The conduction band of uranous oxide (UO2) lies about 2.1 eV above its valence band.

Sr3Sc2Cu2S2O5's energy gap is 3.14 eV.